Sm0.45Sr0.55MnO3 (Pnma, low-temperature Curie-Weiss fit, Mn contribution subtracted, for Sm) was studied experimentally, and its effective paramagnetic moment equals 0.88 μB.
Cr2O3 (for Cr, 530 to 1270 K) was studied experimentally, and its effective paramagnetic moment equals 3.84 μB.
NpTe2 (P4/nmm, ZrSiS type, for Np) was studied experimentally, and its effective paramagnetic moment equals 2.88 μB.
UAs (NaCl type, for U) was studied experimentally, and its effective paramagnetic moment equals 3.4 μB.
CsO3 (RbO3 type, per O3- ozonide anion, Curie-Weiss above 50 K, for O) was studied experimentally, and its effective paramagnetic moment equals 1.74 μB.
As measured, Mn(OH)2 (P-3m1, pyrochroite, for Mn) is found to have an effective paramagnetic moment of 5.8 μB.
Mn2O3 (AA'3B4O12-type perovskite, for Mn) was studied experimentally, and its effective paramagnetic moment equals 5.51 μB.
As measured, TmFe2Ge2 (for Tm) is found to have an effective paramagnetic moment of 5.89 μB.
As measured, Nd (for Nd) is found to have an effective paramagnetic moment of 3.6 μB.
As measured, Dy2O3 (apparent moment at room temperature, for Dy, 298 K) is found to have an effective paramagnetic moment of 10.5 μB.
NaFe4Sb12 (filled skutterudite, for Fe) was studied experimentally, and its effective paramagnetic moment equals 1.6 μB.
(NH4)2Ni(SO4)2(H2O)6 (for Ni) was studied experimentally, and its effective paramagnetic moment equals 3.21 μB.